Bandgap
- Hg3Te2Br2: 2.7 eV
- Ag2HgSnS4: 1.38 eV